Measured properties

compound	refractive index (experimental)
CaZnSiO3(OH)2 (Cc, at 589 nm, clinohedrite, middle principal value)	1.667
PbCrO4 (at 589 nm, crocoite, middle principal value)	2.36
LiNbO3 (at 1064 nm, in the basal plane)	2.232
BeAl6O10	1.751
NaBr (Fm-3m, at 589 nm, NaCl type, 291 K)	1.641
Mg2SiO4 (Pnma, at 589 nm, forsterite, greatest principal value)	1.669
Rh(NH3)3(NO2)3 (first of two listed entries, least principal value)	1.7
MgAl2(SO4)4(H2O)22 (at 589 nm, pickeringite, monoclinic, middle principal value)	1.48
AgGaS2 (I-42d, at 525 nm, in the basal plane)	2.6503
LiTaO3 (at 2000 nm, rhombohedral, in the basal plane)	2.1066
TeO2 (P41212, at 1550 nm, paratellurite, along c)	2.317
AgBr (at 10000 nm, approximate; source says most values are at 10 um)	2.2
Al(OH)3 (at 589 nm, gibbsite, typical value for natural mineral, greatest principal value)	1.587
TiO2 (I41/amd, film, at 266 nm, anatase, reactive sputter deposited, 298 K)	3.5
CsPr(SO4)2(H2O)4 (P21/c, at 665 nm, least principal value)	1.53
PbBr2 (Pnma, at 589 nm, C23, middle principal value)	2.476
NH4H2PO4 (at 200 nm, in air, in the basal plane)	1.648
BeAl2O4 (at 589 nm, chrysoberyl, middle principal value)	1.746
AgCl (mid-infrared, rounded value)	2
CaAl2Si6O16(H2O)4 (at 589 nm, yugawaralite, other Yugawara sample, optically negative, least principal value)	1.493
CaTiO3 (at 589 nm, perovskite)	2.38
Ni (at 1060 nm, 298 K)	2.62
Be3Al2Si6O18 (at 589 nm, beryl (emerald), synthetic crystal, least principal value)	1.561
Ba0.67Pb0.33(UO2)2(VO4)2(H2O)5 (francevillite, middle principal value)	1.952
Na4P2O6(H2O)10 (at 671 nm, middle principal value)	1.4789
H2Ca5(AsO4)4(H2O)9 (at 589 nm, middle principal value)	1.572
CoSi2 (Fm-3m, at 400 nm, fluorite)	2.507
ZnAl4(OH)12SO4(H2O)3 (at 589 nm, least principal value)	1.517
Al6Si2O13 (Pbam, at 589 nm, mullite, least principal value)	1.637
Fe4(AsO4)3(SO4)(OH)(H2O)15 (at 589 nm, zykaite, greatest principal value)	1.646
Li2B4O7 (at 1100 nm, tetragonal, in the basal plane, 293 K)	1.5968
BaF2 (at 193 nm)	1.57